Experimental results

In the laboratory, CdGeAs2 (at 10600 nm, tetragonal, d36) shows a second-harmonic coefficient of 282 pm/V.

In the laboratory, LiIO3 (P63, at 1060 nm, d33) shows a second-harmonic coefficient of -5 pm/V.